| formula | isomer shift [mm/s], measured |
|---|---|
| Fe3B7O13Br (powder, boracite, site A, against Rh(57Co) source at 4.2 K, for Fe, 4.2 K) | 1.035 |
| Sn (Fd-3m, α, centre shift relative to SnO2 or BaSnO3, for Sn) | 2.1 |